Mn (α, cI58, for Mn-Mn, 298 K) by measurement -> bond length 2.258 Å
Ca (Fm-3m, α, A1 (fcc), for Ca-Ca, 299 K) by measurement -> bond length 3.9516 Å